composition & method & unit cell \\
\hline
TiSi2 (film, C54) & experiment & a = 8.25 Å, b = 4.78 Å, c = 8.54 Å \\
Ti0.96Mo0.04 (α″ martensite (orthorhombic)) & experiment & a = 3 Å, c = 4.66 Å \\
La1.8Ba0.2CuO3.95 (powder, K2NiF4 type, quenched from 1100 C; a in sqrt2 x sqrt2 cell, no separate b listed) & experiment & a = 5.36 Å, c = 13.32 Å \\
SmCO3 (orthorhombic) & experiment & a = 8.58 Å, b = 5.97 Å, c = 5.09 Å \\